Values from experiment

## KHoO2 (R-3m, α-NaFeO2 type)
Measured results
density: 6.15 g/cm³

## K2Mg(NH2)4 (orthorhombic, X-ray density)
Measured results
density: 1.62 g/cm³

## K2Hg3Sn2S8 (α, orthorhombic, calculated from X-ray cell)
Measured results
density: 4.816 g/cm³

## (NH4)2CuCl4(H2O)2 (tetragonal)
Measured results
density: 1.993 g/cm³